formula	defect level below the conduction band (measured) [meV]
ZnSe (donor, for B)	25.6
CdTe (donor, Te site, extrapolated from excited-state shifts, for Cl)	14.48
Si (donor, excited state 1s(T2), for Sb)	32.9
Si (donor, second Se centre (Se'), thermal ionisation energy, for Se)	200